Fe (polycrystal, γ, high-temperature phase) was studied experimentally, and its work function equals 4.7 eV.

Ag was studied experimentally, and its work function equals 4.6 eV.

W (film, evaporated, disordered state) was studied experimentally, and its work function equals 4.4 eV.

Au was studied experimentally, and its work function equals 5.5 eV.

As measured, Pb is found to have a work function of 4.3 eV.

CaO was studied experimentally, and its work function equals 1.7 eV.

As measured, Nb ((110) face) is found to have a work function of 4.9 eV.

As measured, GaSb ((110) face, p-type) is found to have a work function of 4.8 eV.

Rh was studied experimentally, and its work function equals 5 eV.

SiC (alpha, 300 K) was studied experimentally, and its work function equals 4.6 eV.

YSi2 was studied experimentally, and its work function equals 3.3 eV.

Pr (hexagonal) was studied experimentally, and its work function equals 2.7 eV.